Experimental results

- AgBi2: superconducting temperature (experimental) 2.8 K